Values from experiment

composition & method & linear thermal expansion coefficient [10⁻⁶/K] \\
\hline
Cu (800 K) & experiment & 20.3 \\